Reported measurements

| compound | band gap [eV], measured |
|---|---|
| CdTe (Cl-doped, air-cleaved surface, from SPV peak, surface photovoltage spectroscopy, 298 K) | 1.5 |
| NdVO4 (P21/c, monazite, metastable, recovered after decompression, optical absorption, 298 K) | 3.26 |
| SnS2 (indirect, XPS and IPES, 300 K) | 2.28 |
| Zr3N4 (I-43d, cubic Th3P4 type, direct; spectroscopy combined with theory, soft X-ray spectroscopy) | 1.6 |
| Zn2In2O5 (film, undoped) | 2.9 |
| BP (F-43m, zincblende, indirect, 300 K) | 2.2 |
| B4C (rhombohedral, listed as direct, 298 K) | 2.1 |
| Bi4B2O9 | 3.02 |
| KTaO3 | 3.5 |
| RuTe2 (thermal gap) | 0.25 |
| CdS (P63mc, wurtzite, 2 K) | 2.58 |
| Sn24P19.3I8 (clathrate-I, thermal gap from intrinsic conductivity, temperature-dependent conductivity) | 0.03 |
| AlP (F-43m, zincblende, indirect, 300 K) | 2.46 |
| AgInS2 (chalcopyrite) | 1.9 |
| SnS2 (bulk) | 2.18 |
| GaP (indirect, extrapolated to 0 K, 0 K) | 2.32 |